KH2PO4 (at 1529.5 nm, along c, 297.85 K) | measured | refractive index 1.4551
Cu3(CO3)2(OH)2 (P21/c, at 589 nm, azurite, greatest principal value) | measured | refractive index 1.835
VO2 (P42/mnm, film, at 1500 nm, rutile, metallic phase, CVD at 525 °C, 0.6 L/min O2, 338 K) | measured | refractive index 1.638
CaWO4 (I41/a, at 589 nm, scheelite) | measured | refractive index 1.9
MgAl2O4 (Fd-3m, spinel, electronic long-wavelength limit, extrapolated from dispersion) | measured | refractive index 1.701
Zn2SiO4 (at 589 nm, willemite, in the basal plane) | measured | refractive index 1.695
LiInS2 (at 600 nm, along a) | measured | refractive index 2.2455
Na6CO3(SO4)2 (at 589 nm, burkeite, greatest principal value) | measured | refractive index 1.493
Mg3Si2O5(OH)4 (at 589 nm, clinochrysotile, greatest principal value) | measured | refractive index 1.57
RbH2AsO4 (at 1000 nm, tetragonal, in the basal plane) | measured | refractive index 1.5432
Tl2Ni(SO4)2(H2O)6 (at 589 nm, Tutton's salt, least principal value) | measured | refractive index 1.6024
AlF3 (film, at 633 nm) | measured | refractive index 1.351
Al (at 2480 nm) | measured | refractive index 3.072
Fe5(PO4)3(OH)5 (Cmcm, at 589 nm, rockbridgeite, natural crystal, Rockbridge, middle principal value) | measured | refractive index 1.88
PbSO4 (Pnma, at 686.7 nm, anglesite, least principal value, 293 K) | measured | refractive index 1.8682
Be3Al2Si6O18 (P6/mcc, at 589 nm, beryl, along c) | measured | refractive index 1.573